Table 5. Forbidden gap of some solids
Material	Eg (eV)
neodymia (Nd2O3)	4.6
neodymium monoselenide (NdSe)	0